Values from experiment

Task: give the experimental result for Zn3N2 (298.15 K).
Answer: formation enthalpy -5.4 kcal/mol

Task: give the experimental result for As2O3 (claudetite, 298 K).
Answer: formation enthalpy -156.16 kcal/mol

Q: What formation enthalpy has been measured for AgBr (298 K)?
A: -23.9 kcal/mol.

Task: give the experimental result for (NH4)2SiF6 (298 K).
Answer: formation enthalpy -629.7 kcal/mol

Task: give the experimental result for MgSO4.
Answer: formation enthalpy -300.9 kcal/mol